Researchers measured MgSiO3 (ilmenite, 300 K) and found that its bulk modulus is 212 GPa.
Researchers measured Al (from single-crystal elastic constants, 298 K) and found that its bulk modulus is 74.5 GPa.
When W (isothermal, 298 K) is measured, the bulk modulus is 308.4 GPa.
Researchers measured Pt (Fm-3m, fcc) and found that its bulk modulus is 277 GPa.
Researchers measured MgO (Fm-3m, rock-salt, extrapolated to the athermal limit) and found that its bulk modulus is 167 GPa.
When Sr (Fm-3m, fcc, adiabatic, 293 K) is measured, the bulk modulus is 11.8 GPa.
Researchers measured Sr5Al2Sb6 and found that its bulk modulus is 37.2 GPa.
When PtC (Fm-3m, rock salt type) is measured, the bulk modulus is 301 GPa.
When Al2O3 (adiabatic, isotropic average from single-crystal moduli, 800 K) is measured, the bulk modulus is 244.4 GPa.
When Al2O3 is measured, the bulk modulus is 246 GPa.
When CaMg(CO3)2 (dolomite, adiabatic, 298 K) is measured, the bulk modulus is 94.9 GPa.
Researchers measured Fe3C (300 K) and found that its bulk modulus is 161 GPa.
When C70 (rhombohedral, extrapolated from above 0.2 GPa, 296 K) is measured, the bulk modulus is 8.5 GPa.
Researchers measured NaCl (from measured single-crystal elastic constants) and found that its bulk modulus is 25.7 GPa.
Researchers measured Mg0.91Fe0.09SiO3 (Pnma, bridgmanite, isothermal, pressure derivative 4) and found that its bulk modulus is 259 GPa.
When LiCl (Fm-3m, rocksalt, isothermal, from compiled compressibilities, 298 K) is measured, the bulk modulus is 29.8 GPa.
Researchers measured CdTe and found that its bulk modulus is 43.7 GPa.
Researchers measured MgSiO3 (Pnma, polycrystal, perovskite, isothermal, pressure derivative assumed 3-5, 298 K) and found that its bulk modulus is 258 GPa.
When Sm is measured, the bulk modulus is 39.4 GPa.
Researchers measured Y3Al5O12 (Ia-3d, garnet) and found that its bulk modulus is 185 GPa.
Researchers measured ScH1.99 (298 K) and found that its bulk modulus is 109 GPa.
Researchers measured YBa2Cu4O8 (powder, fitted with B' = 8) and found that its bulk modulus is 112 GPa.
Researchers measured Ar (solid, isothermal, 4 K) and found that its bulk modulus is 2.86 GPa.
When Ba (Im-3m, bcc) is measured, the bulk modulus is 9.6 GPa.